Laboratory data

HgSe (estimated for 0 K, 0 K) by measurement -> gap (negative if inverted) -0.24 eV
HgSe (F-43m, zincblende, E(Gamma6) - E(Gamma8), 0 K) by measurement -> gap (negative if inverted) -0.24 eV